Experimental results

According to lab measurements, Pb5Sb4S11 (P21/c, at 580 nm, boulangerite, R2, polarised) has a reflectance of 39.9 %.
According to lab measurements, GaAs (at 619.9 nm) has a reflectance of 35 %.
According to lab measurements, Sb2Te3 (R-3m, at 400 nm, tellurantimony, R1, polished section, natural mineral) has a reflectance of 54.5 %.
In the laboratory, TiO2 (P42/mnm, rutile) shows a reflectance of 20 %.
In the laboratory, Pd (polycrystal, at 600 nm, fcc, polished, approximate, read from a curve) shows a reflectance of 62 %.
According to lab measurements, Mn (at 589 nm, vacuum-distilled Mn) has a reflectance of 63 %.
According to lab measurements, Re (at 436 nm, abraded surface) has a reflectance of 51 %.
According to lab measurements, Ni2FeAs2 (at 400 nm, oregonite) has a reflectance of 41.7 %.
According to lab measurements, Fe3O4 (at 546 nm, magnetite, natural mineral) has a reflectance of 19.8 %.
According to lab measurements, Cu (at 476.8 nm) has a reflectance of 57.7 %.
In the laboratory, Cu2O (Pn-3m, at 546 nm, cuprite) shows a reflectance of 26.6 %.
In the laboratory, Sb (at 600 nm, native mineral, in air, unpolarised, mean over measurements) shows a reflectance of 68.4 %.
According to lab measurements, Pd (natural mineral, in air) has a reflectance of 70 %.
In the laboratory, Au (at 1500 nm, 25 deg incidence, bright metal surface, 298 K) shows a reflectance of 96.6 %.
In the laboratory, Cu5AgPbS4 (at 400 nm, furutobeite, R2 polarisation) shows a reflectance of 34.2 %.
In the laboratory, OsS2 (Pa-3, at 400 nm, erlichmanite (pyrite type), natural mineral with minor Rh and Ir) shows a reflectance of 43.7 %.
According to lab measurements, Al (film, at 600 nm, fresh vacuum-deposited surface) has a reflectance of 91.1 %.
In the laboratory, C (Fd-3m, at 400 nm, diamond, natural diamond) shows a reflectance of 17.85 %.
According to lab measurements, Al2Mg3 (at 235 nm) has a reflectance of 64.2 %.
According to lab measurements, Au (film, at 650 nm, fresh vacuum-deposited surface) has a reflectance of 95.5 %.
In the laboratory, Pb6Sn2FeSb2S14 (at 486 nm, potosiite, R1, minimum of bireflectance) shows a reflectance of 36.2 %.
According to lab measurements, Cu (at 1000 nm, native copper, mean, unpolarised) has a reflectance of 98.3 %.
According to lab measurements, Mo (Im-3m, at 650 nm, bcc, 298 K) has a reflectance of 57.6 %.
According to lab measurements, Rh (at 600 nm, polished surface) has a reflectance of 77 %.